[measured] PbI2: activation energy of ionic conduction = 0.53 eV
[measured] NaCl (high-temperature range, from ln(sigma) vs 1/T, 833 to 1073 K): activation energy of ionic conduction = 1.8 eV
[measured] NaBrO3 (455 to 571 K): activation energy of ionic conduction = 1.1 eV
[measured] RbAg4I5 (polycrystal, 293 to 493 K): activation energy of ionic conduction = 0.14 eV
[measured] Li0.33La0.557TiO3 (P4/mmm, tetragonal perovskite, for Li): activation energy of ionic conduction = 0.4 eV
[measured] CuI (γ, for Cu): activation energy of ionic conduction = 1.6 eV
[measured] Zr0.87Ca0.13O1.87 (Fm-3m, fluorite, 13 mol% CaO, for O): activation energy of ionic conduction = 1.1 eV
[measured] Ce0.8Sm0.16Ca0.03Ba0.01O1.88 (ceramic, total conductivity in air, oxygen content nominal, for O, 623 to 873 K): activation energy of ionic conduction = 0.88 eV
[measured] Ce0.8Sm0.14Sr0.06O1.87 (ceramic, total conductivity in air, oxygen content nominal, for O, 623 to 873 K): activation energy of ionic conduction = 0.84 eV
[measured] LiH (513 to 753 K): activation energy of ionic conduction = 0.53 eV
[measured] KH2AsO4 (doped with 0.01 mol% sulphate, extrinsic, for H): activation energy of ionic conduction = 0.6 eV
[measured] Ce0.9Y0.1O1.95 (fluorite, Arrhenius energy for anion transport, for O, 873 to 1373 K): activation energy of ionic conduction = 0.9 eV
[measured] NaCl (intrinsic, enhanced high-temperature stage I' after subtracting cation part, attributed to anion vacancies along subgrain boundaries, for Cl): activation energy of ionic conduction = 2.7 eV
[measured] NaBr (extrinsic, low-temperature range, 523 to 673 K): activation energy of ionic conduction = 0.8 eV
[measured] Li10SiP2S11.3O0.7 (for Li): activation energy of ionic conduction = 0.32 eV
[measured] Ca0.5Li0.5Ti0.5Ta0.5O3 (perovskite, nominal composition, for Li): activation energy of ionic conduction = 0.78 eV
[measured] KGaSi3O8 (orthoclase, high-temperature branch above the conductivity kink, for K, 823 to 1073 K): activation energy of ionic conduction = 0.87 eV
[measured] Ce0.8Y0.15Sr0.05O2 (ceramic, total conductivity, oxygen-deficient O2-delta, for O): activation energy of ionic conduction = 0.76 eV
[measured] LaF3 (tysonite, for F): activation energy of ionic conduction = 0.4 eV
[measured] TlBiF4 (α, for F): activation energy of ionic conduction = 0.38 eV
[measured] Na2CuP2O7 (for Na): activation energy of ionic conduction = 0.89 eV
[measured] Mg0.5Zr2(PO4)3 (P21/c, scandium tungstate type, approximate value, for Mg): activation energy of ionic conduction = 0.84 eV
[measured] LiNbO3 (protonic, Li/Nb = 0.99, Mn-doped, for H): activation energy of ionic conduction = 0.96 eV
[measured] Na10SnP2S12 (tetragonal, slow-cooled sample with small amounts of impurity phases, for Na): activation energy of ionic conduction = 0.36 eV
[measured] LiI (extrinsic, low-temperature range): activation energy of ionic conduction = 0.38 eV
[measured] B2O3 (amorphous, intrinsic, low-field): activation energy of ionic conduction = 2.2 eV
[measured] NaCl (DC conductivity, for Na): activation energy of ionic conduction = 1.6 eV
[measured] Ag2HgI4 (α (disordered zinc-blende-like), from fit of conductivity to A exp(-B/T), 323 to 373 K): activation energy of ionic conduction = 0.37 eV
[measured] LiBO2 (amorphous, film, glass thin film, parallel to film surface, for Li): activation energy of ionic conduction = 0.74 eV
[measured] Na2.8Zr2Si1.8P1.2O12 (ceramic, Nasicon, for Na): activation energy of ionic conduction = 0.19 eV
[measured] TlI (below the 163 C transition, 363 to 436 K): activation energy of ionic conduction = 0.41 eV
[measured] NaCl (intrinsic, high-temperature region, for Na): activation energy of ionic conduction = 2 eV